Reported measurements

composition, source, refractive index
"Ca3(SO4)(CO3)Si(OH)6(H2O)12 (P63, at 589 nm, thaumasite, along c)", lab-measured, 1.468
"Re (at 633 nm, along c)", lab-measured, 2.94
"HIO3 (at 1600 nm, α, middle principal value, 293 K)", lab-measured, 1.9132
"Mg(OH)2 (at 589 nm, brucite, anisotropic crystal)", lab-measured, 1.5617